Reported measurements

compound & method & core-level binding energy [eV] \\
\hline
LiOH (film, 1s, component of mixed surface layer on Li, LiFSI electrolyte, for Li) & experiment & 55.2 \\
Zn0.98Mn0.02O (P63mc, polycrystal, wurtzite, 2p3/2, Mn2+ component, for Mn) & experiment & 640 \\